composition	electron mobility (measured) [cm²/(V s)]
ZnO (film, 1.1e+18 carriers per cm³, n-type, hydrogen-implanted, annealed at 900 C in oxygen, in the basal plane, Hall, 300 K)	61.3
C (diamond, low field)	2200
AlAs (300 K)	294
AlP (F-43m, zincblende, low resistivity, 77 K)	30
CdTe (film, 2e+16 carriers per cm³, In-doped, photoassisted MBE epilayer, Hall, 300 K)	600
C60 (film, fullerene, oxygen-free, drift, 298 K)	1
SiC (P63mc, 4H, along c, 298 K)	1200
Cd2SnO4 (film, 5.6e+20 carriers per cm³, spinel, pulsed laser deposited, crystalline, Hall, 298 K)	35
SiC (P63mc, 1e+16 carriers per cm³, 6H, n-type, 298 K)	462
GaAs (n-type, nonuniform Sn-diffused surface layer, 4.4e13 cm-2 sheet carriers, ramped to 950 C, Hall)	2034
InP (3e+15 carriers per cm³, n-type, Fe-doped, partly compensated, LEC-grown, Hall, 300 K)	3497
EuS (Fm-3m, doped, 0.5 to 1e19 electrons per cm3)	30
Ba7.98Ga15.64Cu0.15Sn30.24 (I-43m, 4.5e+19 carriers per cm³, type-VIII clathrate, n-type, Sn flux, Hall, 300 K)	60.4
Si (pure material, phonon-limited, 300 K)	1500
GaAs (film, 1e+14 carriers per cm³, n-type epilayer, MOVPE, 77 K)	120000
ZnSb (lightly doped, 300 K)	10
CdSe (P63mc, wurtzite, 300 K)	900
Al0.1Ga0.9As (film, 1e+14 carriers per cm³, n-type, unintentionally doped, MOVPE at 720 C, 77 K)	4800
ZnO (film, 1.1e+20 carriers per cm³, undoped, glow-discharge evaporated)	14.7
In2S3 (β, n-type, highest reported value, 298 K)	17.6
Ga0.28In0.72As0.61P0.39 (film, undoped, Hall, 77 K)	20000
CdTe (zone-refined, sealed-ingot, 20 K)	57000
Si (300 K)	1440
TiO (293 K)	0.36
Ga2O3 (5.7e+18 carriers per cm³, β, optical mobility from plasma broadening, taking m*=0.28; n-type, Sn-doped, along a)	57
GaN (film, 4.8e+16 carriers per cm³, n-type, HVPE-grown on sapphire, bulk average, Hall, 298 K)	200
GaAs (4e+15 carriers per cm³, typical high-purity Czochralski-grown; listed density is impurity atoms)	7000
AlP (F-43m, 1e+17 carriers per cm³, zincblende, 300 K)	50
SiC (P63mc, 1.6e+17 carriers per cm³, 4H, n-type, nitrogen doped, compensated, Hall, 298 K)	332
InAs (high purity, approximate, 298 K)	33000
GaAs0.99Sb0.01 (film, 4.7e+16 carriers per cm³, vapour-grown epitaxial film, 300 K)	3840
BiVO4 (n-type, approximate)	0.2